Values from experiment

Q: What activation energy of diffusion has been measured for Ti (Im-3m, β, for V, 1673 to 1923 K)?
A: 45 kcal/mol.

Task: give the experimental result for UO2 (fluorite, stoichiometric, volume diffusion, for U).
Answer: activation energy of diffusion 129 kcal/mol

Task: give the experimental result for Ni0.4876Ga0.5124 (polycrystal, for Ga, 1083 to 1384 K).
Answer: activation energy of diffusion 36.9 kcal/mol

Task: give the experimental result for Al0.515Ni0.485 (polycrystal, for Co, 1323 to 1623 K).
Answer: activation energy of diffusion 59.9 kcal/mol

Q: What activation energy of diffusion has been measured for Fe (α, 1954 measurement, for N)?
A: 18.9 kcal/mol.

Q: What activation energy of diffusion has been measured for Mg (polycrystal, for U, 773 to 893 K)?
A: 27.4 kcal/mol.

Task: give the experimental result for GaAs (F-43m, zinc blende, for Cu, 373 to 873 K).
Answer: activation energy of diffusion 12 kcal/mol

Task: give the experimental result for Zr0.98Mn0.02 (polycrystal, for Mn, 1173 to 1473 K).
Answer: activation energy of diffusion 25 kcal/mol

Task: give the experimental result for Fe (alpha (bcc), self-diffusion, for Fe).
Answer: activation energy of diffusion 67 kcal/mol

Task: give the experimental result for KAlSi3O8 (adularia, Or98 composition, for O).
Answer: activation energy of diffusion 25.6 kcal/mol

Q: What activation energy of diffusion has been measured for KAlSi3O8 (P-1, microcline, self-diffusion, isotropic model, ion-exchanged to pure K end-member, for K, 873 to 1073 K)?
A: 70 kcal/mol.

Task: give the experimental result for Co0.211Ni0.789 (polycrystal, contains 0.1-0.2% Mg, for Ni, 1433 to 1683 K).
Answer: activation energy of diffusion 62.6 kcal/mol

Q: What activation energy of diffusion has been measured for Fe (α, paramagnetic, for Fe, 1043 to 1157 K)?
A: 57.5 kcal/mol.

Task: give the experimental result for Au0.83Ag0.17 (198Au tracer, for Au, 985 to 1274 K).
Answer: activation energy of diffusion 43.05 kcal/mol

Q: What activation energy of diffusion has been measured for Si (for Si, 1373 to 1573 K)?
A: 118.5 kcal/mol.

Task: give the experimental result for SnO2 (for Sn).
Answer: activation energy of diffusion 126 kcal/mol

Q: What activation energy of diffusion has been measured for Al0.9567Zn0.0433 (for Zn, 633 to 883 K)?
A: 28.3 kcal/mol.

Q: What activation energy of diffusion has been measured for Fe (α, for N)?
A: 18 kcal/mol.

Task: give the experimental result for Fe (Im-3m, polycrystal, δ, for Fe, 1701 to 1765 K).
Answer: activation energy of diffusion 57.5 kcal/mol

Q: What activation energy of diffusion has been measured for Pr (polycrystal, β, for La, 1073 to 1203 K)?
A: 25.7 kcal/mol.

Q: What activation energy of diffusion has been measured for Co (chemical diffusion, 0-10 at% Mo, for Mo, 1273 to 1573 K)?
A: 62.8 kcal/mol.

Task: give the experimental result for W (for W, 2973 to 3503 K).
Answer: activation energy of diffusion 153.1 kcal/mol

Task: give the experimental result for Nb0.5U0.5 (polycrystal, for Nb, 1473 to 1723 K).
Answer: activation energy of diffusion 72.7 kcal/mol

Q: What activation energy of diffusion has been measured for Ni (high-temperature self-diffusion, for Ni)?
A: 67 kcal/mol.